Laboratory data

compound	standard entropy (experimental) [J/(mol K)]
LiCl(H2O) (P42/nmc, tetragonal, 298.15 K)	103.7
Ni3S2 (heazlewoodite, 298.15 K)	133.9
LiAlH4 (298.15 K)	78.74
Co (P63/mmc, ε (hcp), 298 K)	30.04
KIO3 (monoclinic)	151
KNO3 (298 K)	133
ZnSO4 (zinkosite, 298.15 K)	110.5
SiO2 (alpha quartz, 298 K)	41.5
Ga (orthorhombic, marked uncertain, 298 K)	41.1
Pt (298 K)	41.7
KAlSi3O8 (sanidine, 298.15 K)	232.8
TiSi (orthorhombic, 298 K)	49
LaCl3(H2O)7 (298 K)	462.8
BaBr2 (orthorhombic)	149
SnS2 (CdI2 type, 298 K)	87.4
BaBr2(H2O)2 (298 K)	226